Laboratory data

Experiments find that CuAl (298 K) has a heat capacity of 48.2 J/(mol K).
Experiment gives Sr (298.15 K) a heat capacity of 25.45 J/(mol K).
Experiment gives CaSO4 (α, 298 K) a heat capacity of 100.2 J/(mol K).
Experiments find that Zr (mean over range, 273 to 373 K) has a heat capacity of 25.2 J/(mol K).